Reported measurements

| composition | activation energy of diffusion [kcal/mol], experimental |
|---|---|
| Cd (for Cd, along c, 403 to 553 K) | 18 |
| Cu0.795Sn0.205 (polycrystal, δ, for Cu, 713 to 848 K) | 31 |
| NaCl (for Na) | 41 |
| Ti (α, chemical diffusion, for H, 773 to 1097 K) | 12 |
| Tl (P63/mmc, hcp, for Ag, along a, 358 to 499 K) | 12 |
| Ti (β, chemical diffusion, for H, 873 to 1273 K) | 6.6 |
| Ta (for N) | 39 |
| PbS (doped 0.5 mol% Bi2S3, variable composition, for Pb, 773 to 1073 K) | 28 |
| Ti (polycrystal, β, higher-energy term of two listed, for Mo, 1173 to 1873 K) | 73 |
| Fe (Im-3m, polycrystal, α, for Ni, 973 to 1173 K) | 62 |
| Co0.9478Mn0.0522 (polycrystal, from Tc up to 1473 K, for Mn) | 61 |
| Zr (α, for O, 923 to 1773 K) | 55 |
| Pb0.255Tl0.745 (polycrystal, for Tl, 479 to 596 K) | 24 |
| In (face-centred tetragonal, for In, in the basal plane, 317 to 417 K) | 19 |
| Ti (polycrystal, β, for Ti, 1173 to 1813 K) | 31 |
| W (about 0.1 wt% C, for C, 2073 to 3073 K) | 40 |
| TiO2 (P42/mnm, rutile, for O) | 60 |
| Ti (polycrystal, β, low-activation-energy term of two-exponential fit, for Nb, 1273 to 1923 K) | 35 |
| Zr (Im-3m, β (bcc), high-temperature term of two-exponential fit, for Zr) | 65 |
| Ni0.5101Ga0.4899 (polycrystal, for Ga, 1083 to 1384 K) | 37 |
| Ti (polycrystal, β, second of two listed Arrhenius terms, for Mo, 1173 to 1873 K) | 73 |
| Fe0.999993Pb0.000007 (for Fe, 1023 to 1163 K) | 68 |
| Pu (polycrystal, ε, for Pu, 765 to 886 K) | 16 |
| Nb0.801Mo0.199 (for Nb) | 136 |